Measured properties

compound & method & hyperfine field [T] \\
\hline
CuFe0.965Ga0.035O2 (sextet with spins 14° from c-axis, for Fe, 4.2 K) & experiment & 51.3 \\
Fe3O4 (powder, magnetite, A (tetrahedral) site; slightly oxidized, about Fe2.94O4, for Fe, 298 K) & experiment & 48.96 \\